Laboratory data

According to lab measurements, SrSiO3 (monoclinic) has a unit cell of a = 12.34 Å, b = 7.136 Å, c = 10.88 Å. According to lab measurements, YAg2 (I4/mmm, MoSi2 type) has a unit cell of a = 3.701 Å, c = 9.201 Å. In the laboratory, SrCl2 (Fm-3m, CaF2 type) shows a unit cell of a = 6.99 Å. According to lab measurements, FeZnMo6S8 has a unit cell of a = 9.59 Å, c = 10.28 Å. According to lab measurements, NaCa2Zn2(VO4)3 (Ia-3d, garnet) has a unit cell of a = 12.439 Å. According to lab measurements, Cd(NH3)6(BF4)2 (J1_1 type) has a unit cell of a = 11.4 Å. According to lab measurements, Ti0.625Fe0.375 (Pm-3m, B2 (CsCl type), metastable, splat-cooled) has a unit cell of a = 3.039 Å. In the laboratory, InGaMnO4 (R-3m, (1,1)-type) shows a unit cell of c = 26.55 Å. In the laboratory, AmBr3 (PuBr3 type) shows a unit cell of a = 12.6 Å, c = 9.11 Å. In the laboratory, TlMnCl3 (powder, tetragonal distorted perovskite (G1), pseudocubic perovskite subcell) shows a unit cell of a = 5.02 Å, c = 5.04 Å. According to lab measurements, DyH3 (hexagonal) has a unit cell of a = 3.671 Å, c = 6.615 Å. According to lab measurements, Pt3Te4 (rhombohedral, hexagonal axes) has a unit cell of a = 3.988 Å, c = 35.39 Å. According to lab measurements, DyAl2 (Fd-3m, polycrystal, MgCu2 type, arc-melted) has a unit cell of a = 7.845 Å. In the laboratory, PbTe (undoped) shows a unit cell of a = 6.461 Å. In the laboratory, Cs2AgAlF6 (Fm-3m, cubic elpasolite, high-pressure form) shows a unit cell of a = 8.729 Å. In the laboratory, NaCrSe2 (R-3m, F5_1) shows a unit cell of a = 3.732 Å, c = 20.396 Å.